| composition | formation enthalpy [kcal/mol], experimental |
|---|---|
| NaNO3 (298 K) | -111 |
| FeCO3 (siderite, 298 K) | -178 |
| C (diamond, relative to graphite, selected value, 298 K) | 0.444 |
| EuS (298 K) | -106.7 |